## Al (film, at 650 nm, evaporated on glass, annealed or aged)
Measured results
refractive index: 1.24

## NaCl (infrared optical material)
Measured results
refractive index: 1.52

## MnSO4(H2O) (at 589 nm, szmikite, least principal value)
Measured results
refractive index: 1.57

## Ca5Si6O17(H2O)5 (C2221, at 589 nm, tobermorite, middle principal value)
Measured results
refractive index: 1.571

## CaSiO3 (at 589 nm, α, pseudowollastonite, least principal value)
Measured results
refractive index: 1.61

## TiO2 (I41/amd, at 589 nm, anatase, natural mineral, value varies, along c)
Measured results
refractive index: 2.488

## Si (Fd-3m, at 2000 nm, diamond structure)
Measured results
refractive index: 3.453

## BPO4 (at 589 nm, quartz type)
Measured results
refractive index: 1.642

## RbClO4 (Pnma, at 589 nm, orthorhombic, middle principal value)
Measured results
refractive index: 1.4701

## SrCO3 (at 589 nm, greatest principal value)
Measured results
refractive index: 1.668

## BaAl2Si2O8 (C2/c, at 589 nm, celsian, synthetic end member, middle principal value)
Measured results
refractive index: 1.593

## SiO2 (quartz, along c)
Measured results
refractive index: 1.555

## Ge (Fd-3m, at 2500 nm, diamond)
Measured results
refractive index: 4.1

## Sr0.6Ba0.4Nb2O6 (P4bm, at 514 nm, tetragonal tungsten bronze, along c)
Measured results
refractive index: 2.33

## Al2O3 (film, at 600 nm, substrate at 300 C)
Measured results
refractive index: 1.62

## Ca3Al2(SiO4)3 (at 589 nm, grossularite garnet)
Measured results
refractive index: 1.736